According to lab measurements, Re has a heat of fusion of 33.5 kJ/mol.